How wide is the band gap in CeFe2Al10? It's 0.06 eV.

Consider Ca3Al2Ge3O12, which has a band gap of 6.0 eV.